Experimental results

Tm (polycrystalline average) was studied experimentally, and its Curie-Weiss temperature equals 20 K.